Values from experiment

## CaTiO3 (ceramic, at 100 MHz, 298 K)
Measured results
static permittivity: 180

## BaTiO3 (single-domain under large DC bias, approximate, along c)
Measured results
static permittivity: 200

## Al2O3 (ceramic, 99.5% alumina, at 1 kHz)
Measured results
static permittivity: 9.9

## CaSiO3 (wollastonite, 293 K)
Measured results
static permittivity: 6.2

## SiO2 (amorphous, film, thermally grown)
Measured results
static permittivity: 4

## Bi3.2Sm0.8Ti3O12 (ceramic)
Measured results
static permittivity: 270

## K0.46Na0.46Ag0.08Nb0.92Ta0.08O3 (ceramic, at 10 kHz)
Measured results
static permittivity: 683

## Sr0.88Ca0.12(Li0.22Nb0.66Ti0.12)O3 (ceramic, perovskite, at 9 GHz)
Measured results
static permittivity: 46